{"formula": "Fe3Si (293 K)", "source": "lab-measured", "elastic constant C44 [GPa]": 135}
{"formula": "CdTe (F-43m, zincblende, 77 K)", "source": "lab-measured", "elastic constant C44 [GPa]": 20.95}
{"formula": "Al2O3 (R-3c, corundum)", "source": "lab-measured", "elastic constant C44 [GPa]": 146.15}
{"formula": "Cu0.9Al0.1", "source": "lab-measured", "elastic constant C44 [GPa]": 76.6}